Experimental results

Q: What longitudinal speed of sound has been measured for Mg65Cu25Tb10 (amorphous)?
A: 4.22 km/s.

Task: give the experimental result for CdTe (along [110], 293 K).
Answer: longitudinal speed of sound 3.34 km/s

Q: What longitudinal speed of sound has been measured for TiO2 (P42/mnm, rutile, along [110])?
A: 9.899 km/s.

Task: give the experimental result for ZnSe (along [111], 300 K).
Answer: longitudinal speed of sound 4.75 km/s

Q: What longitudinal speed of sound has been measured for ScAlO3 (perovskite, isotropic aggregate value)?
A: 10.08 km/s.

Task: give the experimental result for TiO2 (P42/mnm, rutile, direction in orthogonal coordinates, along [101]).
Answer: longitudinal speed of sound 9.667 km/s

Q: What longitudinal speed of sound has been measured for Gd (293 K)?
A: 2.927 km/s.

Task: give the experimental result for TeO2 (paratellurite, along [100]).
Answer: longitudinal speed of sound 3 km/s

Task: give the experimental result for SiC (cubic).
Answer: longitudinal speed of sound 11.2 km/s

Q: What longitudinal speed of sound has been measured for Al2SiO5 (kyanite, along [001])?
A: 9.88 km/s.

Q: What longitudinal speed of sound has been measured for Ca3Al2(SiO4)3 (Ia-3d, grossular garnet, isotropic average from elastic moduli, 1300 K)?
A: 8.9 km/s.

Task: give the experimental result for LiTaO3 (along c).
Answer: longitudinal speed of sound 6.1607 km/s

Task: give the experimental result for Y3Al5O12 (garnet, along [110], 298 K).
Answer: longitudinal speed of sound 8.6016 km/s

Q: What longitudinal speed of sound has been measured for NaClO3 (along [110], 293 K)?
A: 4.18 km/s.

Q: What longitudinal speed of sound has been measured for SnO2 (P42/mnm, polycrystal, rutile)?
A: 7.14 km/s.

Task: give the experimental result for SiO2 (quartz, along c).
Answer: longitudinal speed of sound 6.319 km/s